Bandgap
- TlInTe₂: 0.86 eV
- Nb₃Tl: 0 eV
- TlSbS₂: 1.56 eV
- HgTlS₂: 1.28 eV